Reported measurements

| composition | Poisson's ratio, experimental |
|---|---|
| CoO (Fm-3m, rock salt, Hill average from single-crystal constants, 295 K) | 0.33 |
| Al (commercially pure, approximate) | 0.33 |
| Cu (99.95% pure) | 0.35 |
| U (polycrystal, extruded in γ phase, tested at room temperature, 298 K) | 0.21 |
| ZnO (ceramic, 1.8% porosity, 298 K) | 0.348 |
| Ti2SC (211 MAX phase) | 0.16 |
| Zr (P63/mmc, alpha, hcp) | 0.34 |
| Ni3Sn4 (monoclinic) | 0.33 |